Table 8. Band gap of some solids
Material	E_g (eV)
chromium gallium carbide (Cr2GaC)	0
gallium(II) sulfide (GaS)	2.5